Measured properties

Experiments find that AlN has an elastic constant C44 of 125 GPa.

Experiments find that AgCl (Fm-3m, rock-salt, 300 K) has an elastic constant C44 of 6.16 GPa.

Experiments find that PbTiO3 (tetragonal) has an elastic constant C44 of 69 GPa.

Experiments find that (NH4)2SnCl6 (cubic, 292 K) has an elastic constant C44 of 10.6 GPa.